{"formula": "Cu (Fm-3m, fcc, deduced from annealing stage III after irradiation)", "source": "measured", "vacancy migration energy [eV]": 0.7}
{"formula": "LiFePO4 (Si-doped, for Li, along a)", "source": "measured", "vacancy migration energy [eV]": 0.9}
{"formula": "KBr (for Br, 713 to 953 K)", "source": "measured", "vacancy migration energy [eV]": 0.87}
{"formula": "Nb3Pt (Pm-3n, A15, neutron-irradiated, approximate, from only two temperatures, 1023 to 1173 K)", "source": "measured", "vacancy migration energy [eV]": 2.5}
{"formula": "Pb (Fm-3m, fcc, deduced from annealing stage III after irradiation)", "source": "measured", "vacancy migration energy [eV]": 0.43}
{"formula": "CdTe (first-order annealing stage assigned to Cd vacancy migration, irradiated, for Cd, 320 to 420 K)", "source": "measured", "vacancy migration energy [eV]": 0.85}
{"formula": "Si (doubly negatively charged vacancy, electron-irradiated)", "source": "measured", "vacancy migration energy [eV]": 0.18}
{"formula": "Fe (low-carbon iron, from vacancy-loop growth kinetics under electron irradiation)", "source": "measured", "vacancy migration energy [eV]": 0.6}
{"formula": "KCl (cation vacancy, enthalpy-entropy pair 0.73 eV, 2.7 k, for K)", "source": "measured", "vacancy migration energy [eV]": 0.73}
{"formula": "AgCl (for Ag, 433 to 653 K)", "source": "measured", "vacancy migration energy [eV]": 0.27}
{"formula": "AgI (hexagonal, for Ag, along c)", "source": "measured", "vacancy migration energy [eV]": 0.5}
{"formula": "CaF2 (Fm-3m, fluorite, for F)", "source": "measured", "vacancy migration energy [eV]": 0.4}
{"formula": "NaI (for Na)", "source": "measured", "vacancy migration energy [eV]": 0.57}
{"formula": "ZnS (V_Zn-, tentatively identified as migration, for Zn)", "source": "measured", "vacancy migration energy [eV]": 1}
{"formula": "AgI (hexagonal, for Ag, in the basal plane)", "source": "measured", "vacancy migration energy [eV]": 0.39}
{"formula": "Au (approximate, deformed metal, recovery at room temperature, for Au)", "source": "measured", "vacancy migration energy [eV]": 1}
{"formula": "Zn (hcp)", "source": "measured", "vacancy migration energy [eV]": 0.4}
{"formula": "Cu (irradiated metal, derived from recovery temperature, may be lowered by nearby defects)", "source": "measured", "vacancy migration energy [eV]": 0.6}
{"formula": "LiI (for Li, 453 to 693 K)", "source": "measured", "vacancy migration energy [eV]": 0.38}
{"formula": "NaCl (doped material, for Na)", "source": "measured", "vacancy migration energy [eV]": 0.63}
{"formula": "Si (V0 charge state, high-resistivity)", "source": "measured", "vacancy migration energy [eV]": 0.45}
{"formula": "CaF2 (fluorite, free fluorine vacancy, for F)", "source": "measured", "vacancy migration energy [eV]": 0.55}
{"formula": "LiF (anion vacancy, migration enthalpy, for F)", "source": "measured", "vacancy migration energy [eV]": 0.65}
{"formula": "Si (neutral vacancy, V0)", "source": "measured", "vacancy migration energy [eV]": 0.45}